formula, source, activation energy of diffusion [eV]
"SiO2 (for O, 1198 to 1498 K)", measured, 3.0875
"Ge (for Ge, 1063 to 1193 K)", measured, 3.1873
Si (for Si), measured, 5.1
"Si (average value for dopant diffusion, for B)", measured, 3.62
"YH2 (fcc dihydride, approximate value, x about 2, falls steeply with H content, for H)", measured, 0.4
"GaAs (for Sn, 700 to 1250 K)", measured, 2.5
"Na (Im-3m, polycrystal, bcc, for Na, 273 to 368 K)", measured, 0.45
"InP (F-43m, zincblende, for Au)", measured, 0.48
Si (for Al), measured, 3.35
"Al2O3 (self-diffusion, above 1600 C, for O)", measured, 6.5914
"KCl (low-temperature region, approximate, for Kr, 448 to 523 K)", measured, 1.1
"InAs (F-43m, zincblende, for Se)", measured, 2.2
"InP (for Cu, 873 to 1173 K)", measured, 0.69
"Si (neutral defect term only, for P)", measured, 3.66
"Cu (for O, 1073 to 1303 K)", measured, 0.69383
"Zn (dilute, for Hg, along c, 533 to 685 K)", measured, 0.862
"PbS (interstitial Cu+, for Cu, 373 to 673 K)", measured, 0.3092
"Ag2S (α, for Se)", measured, 0.86902
Ag (for Ag), measured, 1.93
"Cu (for Cu, 773 to 1273 K)", measured, 2.0381
"Li3NiMnCoO6 (ceramic, layered, approximate, common value for all Li contents studied, up to 500 C, for Li)", measured, 0.8
"Ni0.737Sb0.263 (Fm-3m, β, DO3 (Fe3Si type), for Ni, 873 to 1273 K)", measured, 0.685
"Ni (Fm-3m, fcc, for Cu)", measured, 2.6533
"UO2 (lattice diffusion, for U)", measured, 4.2494